{"formula": "AlP (indirect gap)", "source": "lab-measured", "temperature slope of the gap [meV/K]": -0.36}